Reported measurements

Q: What refractive index has been measured for CdGeP2 (at 10000 nm, along c)?
A: 3.1636.

Task: give the experimental result for Mg3Si4O10(OH)2 (at 589 nm, talc, single value for birefringent mineral).
Answer: refractive index 1.54

Task: give the experimental result for K3Na(SO4)2 (P-3m1, at 589 nm, glaserite, along c, 298 K).
Answer: refractive index 1.499

Task: give the experimental result for MgAl2O4 (Fd-3m, polycrystal, at 500 nm, spinel, 298 K).
Answer: refractive index 1.723

Q: What refractive index has been measured for Al2Si2O5(OH)4 (Cc, at 589 nm, nacrite, middle principal value)?
A: 1.562.

Q: What refractive index has been measured for Na2WO4(H2O)2 (at 589 nm, middle principal value, 298 K)?
A: 1.5533.

Q: What refractive index has been measured for Al2O3 (at 633 nm, in the basal plane)?
A: 1.77.

Q: What refractive index has been measured for NH4H2AsO4 (at 1000 nm, along c)?
A: 1.5101.

Q: What refractive index has been measured for BaU6O19(H2O)11 (at 589 nm, billietite, greatest principal value)?
A: 1.805.

Task: give the experimental result for AgI (at 589 nm, hexagonal, along c, 298 K).
Answer: refractive index 2.22

Q: What refractive index has been measured for Ta2O5 (film, at 1000 nm)?
A: 2.085.

Task: give the experimental result for Ba2NaNb5O15 (at 633 nm, mm2, middle principal value).
Answer: refractive index 2.324

Q: What refractive index has been measured for Gd2SiO5 (at 450 nm)?
A: 1.91.

Q: What refractive index has been measured for Na2CO3 (C2/m, at 589 nm, natrite, greatest principal value)?
A: 1.543.

Task: give the experimental result for BaCO3 (at 589 nm, rhombic, greatest principal value).
Answer: refractive index 1.677

Task: give the experimental result for ZnSiAs2 (I-42d, at 1000 nm, chalcopyrite, in the basal plane).
Answer: refractive index 3.3551

Q: What refractive index has been measured for Mn3Al2(SiO4)3 (at 589 nm, spessartite)?
A: 1.81.

Q: What refractive index has been measured for Y2O3 (at 500 nm, 298 K)?
A: 1.947.

Task: give the experimental result for Mg2Al4Si5O18 (at 589 nm, indialite, along c).
Answer: refractive index 1.524

Task: give the experimental result for Ba2NaNb5O15 (at 532.1 nm, middle principal value).
Answer: refractive index 2.3655

Task: give the experimental result for CuCaFeOH(AsO4)2(H2O) (at 589 nm, least principal value).
Answer: refractive index 1.83

Q: What refractive index has been measured for CaF2 (average, nominally visible light, 298 K)?
A: 1.43.

Q: What refractive index has been measured for EuF2 (at 589 nm)?
A: 1.555.

Q: What refractive index has been measured for Y4Cu(CO3)4Cl(OH)5(H2O)2 (at 589 nm, decrespignyite-(Y), natural mineral, part of Y replaced by heavy rare earths, least principal value)?
A: 1.604.

Q: What refractive index has been measured for LiOH (at 589 nm, tetragonal, single value for anisotropic crystal)?
A: 1.46.

Task: give the experimental result for Ag (at 492 nm).
Answer: refractive index 0.123

Task: give the experimental result for KAl3Si3O10(OH)2 (at 589 nm, muscovite, natural, probable minor ferrophengite admixture, middle principal value).
Answer: refractive index 1.592

Q: What refractive index has been measured for KNd(SO4)2(H2O)1 (at 589 nm, middle principal value)?
A: 1.579.

Task: give the experimental result for FeTeO3(OH)(H2O) (at 589 nm, sonoraite, greatest principal value).
Answer: refractive index 2.025

Task: give the experimental result for BeMg3Al8O16 (at 589 nm, taaffeite, in the basal plane).
Answer: refractive index 1.721

Q: What refractive index has been measured for Re (at 729 nm, along c)?
A: 2.7.

Task: give the experimental result for Na0.558Ca0.442Al1.442Si2.558O8 (at 589 nm, plagioclase (andesine), low temperature modification, middle principal value).
Answer: refractive index 1.5547